Reported measurements

formula & method & unit cell \\
\hline
BaHgSnS4 (β, orthorhombic) & experiment & b = 10.8 Å \\
Ag2S (α, cubic) & experiment & a = 4.88 Å \\
NiFeAlO4 (annealed) & experiment & a = 8.2 Å \\
Sr8Zn8Ge38 (Pm-3n, type-I clathrate, 298 K) & experiment & a = 10.7 Å \\
RbClO3 (R3m, KBrO3 type) & experiment & a = 6.09 Å, c = 8.13 Å \\
CaMg2Cl6(H2O)12 (tachyhydrite) & experiment & a = 10.14 Å, c = 17.32 Å \\
Rb2CrF6 (cubic) & experiment & a = 8.51 Å \\
Nd0.5Ca0.5Mn0.98Ga0.02O3 (powder, orthorhombic perovskite, 298 K) & experiment & a = 5.4 Å, b = 7.58 Å, c = 5.38 Å \\
GdCrO3 (orthorhombic perovskite (GdFeO3 type)) & experiment & a = 5.32 Å, b = 5.51 Å, c = 7.6 Å \\
RbFeF3 (perovskite-type) & experiment & a = 4.17 Å \\
ThCo3 (rhombohedral) & experiment & a = 5.03 Å, c = 24.54 Å \\
Ag6.4Hg0.8SiSe6 (cubic, β-phase) & experiment & a = 10.88 Å \\